Reported measurements

By experiment, one obtains for PbSe (from shift of half-sensitivity wavelength, photodiode spectral threshold, 90 to 298 K) a temperature slope of the gap of 0.45 meV/K.